According to lab measurements, CaCl2 (3p, for Ca) has a core-level binding energy of 25 eV. According to lab measurements, Tl (4s, for Tl) has a core-level binding energy of 846.2 eV. In the laboratory, ZrCr2 (2p3/2, relative to Fermi level, for Cr) shows a core-level binding energy of 573.9 eV. In the laboratory, CdO2 (O 1s, average of database entries, for O) shows a core-level binding energy of 530.5 eV. According to lab measurements, PbTe (3d5/2, for Te) has a core-level binding energy of 572.3 eV. According to lab measurements, Sr2FeMoO6 (powder, double perovskite, 3d5/2, Mo5+ component, unannealed, slightly oxygen-deficient, for Mo) has a core-level binding energy of 230.86 eV. In the laboratory, Bi (4f5/2, for Bi) shows a core-level binding energy of 162 eV. According to lab measurements, TiN (Ti 2p3/2, C 1s = 284.6 eV, in Ti+BN heated at 1400 °C, for Ti) has a core-level binding energy of 455.5 eV.